Ir (293 K) was studied experimentally, and its resistivity equals 5.2 μΩ cm.